## SrO (Fm-3m, rock salt, thermodynamic, from expansion, bulk modulus and heat capacity, 298 K)
Lab-measured results
Grüneisen parameter: 1.7